| Crystal | E_g (eV) |
|---|---|
| AgNbO₃ | 2.8 |
| NbC0.5 | 0 |